Laboratory data

Experiment gives Th (298 K) a standard entropy of 12.8 cal/(mol K).
Experiments find that Hg2Cl2 (298 K) has a standard entropy of 46 cal/(mol K).
Experiment gives Rb (298 K) a standard entropy of 18.3 cal/(mol K).
Experiment gives ZrC0.96 (298.15 K) a standard entropy of 7.927 cal/(mol K).
Experiment gives Zr (α, 298 K) a standard entropy of 9.18 cal/(mol K).
Experiment gives CaSO4 (β, soluble, 298 K) a standard entropy of 25.9 cal/(mol K).
Experiments find that NiCl2(H2O)2 (298.15 K) has a standard entropy of 42 cal/(mol K).
Experiment gives Ca2P2O7 (β, 298 K) a standard entropy of 45.23 cal/(mol K).
Experiments find that GeI2 (298.15 K) has a standard entropy of 32 cal/(mol K).
Experiments find that Ca2P2O7 (298 K) has a standard entropy of 45 cal/(mol K).
Experiment gives CrSi2 (298 K) a standard entropy of 13.96 cal/(mol K).
Experiment gives LiI(H2O)2 (298 K) a standard entropy of 44 cal/(mol K).
Experiments find that CuCl2 (298 K) has a standard entropy of 27 cal/(mol K).
Experiment gives Pu (298 K) a standard entropy of 13.2 cal/(mol K).
Experiment gives Pb4SiO6 (298 K) a standard entropy of 77.6 cal/(mol K).
Experiment gives FePO4(H2O)2 (298 K) a standard entropy of 40.93 cal/(mol K).
Experiment gives Ce2O3 (includes estimated entropy below lowest measured temperature, 298.15 K) a standard entropy of 36 cal/(mol K).
Experiments find that HgO (yellow, 298 K) has a standard entropy of 17.6 cal/(mol K).
Experiments find that SrSiO3 (298 K) has a standard entropy of 22.586 cal/(mol K).
Experiments find that HgBr2 (298 K) has a standard entropy of 38.9 cal/(mol K).
Experiments find that KF(H2O)2 (298 K) has a standard entropy of 37.1 cal/(mol K).
Experiments find that Fe (bcc) has a standard entropy of 6.491 cal/(mol K).
Experiment gives CaSO4(H2O)2 (gypsum, 298 K) a standard entropy of 46.4 cal/(mol K).
Experiments find that PbTiO3 (298 K) has a standard entropy of 26.75 cal/(mol K).